Values from experiment

Q: What zone-centre LO phonon has been measured for NaF (Fm-3m, rock-salt)?
A: 427 cm⁻¹.

Q: What zone-centre LO phonon has been measured for NaCl?
A: 270 cm⁻¹.

Q: What zone-centre LO phonon has been measured for BaF2 (Fm-3m, fluorite, F1u mode)?
A: 338 cm⁻¹.

Task: give the experimental result for ZnO (P63mc, film, wurtzite, A1).
Answer: zone-centre LO phonon 574 cm⁻¹

Task: give the experimental result for SrF2 (Fm-3m, fluorite).
Answer: zone-centre LO phonon 391 cm⁻¹

Task: give the experimental result for In0.53Ga0.47As (film, zincblende, InAs-like mode, approximate, film on InP).
Answer: zone-centre LO phonon 237 cm⁻¹

Q: What zone-centre LO phonon has been measured for FeO (Fm-3m, rock salt, nonstoichiometric Fe(1-x)O, 298 K)?
A: 494 cm⁻¹.

Q: What zone-centre LO phonon has been measured for TlCl?
A: 158 cm⁻¹.

Task: give the experimental result for SrF2 (Fm-3m, fluorite).
Answer: zone-centre LO phonon 366 cm⁻¹

Task: give the experimental result for InP.
Answer: zone-centre LO phonon 339 cm⁻¹

Task: give the experimental result for ZnO (P63mc, wurtzite, A1).
Answer: zone-centre LO phonon 584 cm⁻¹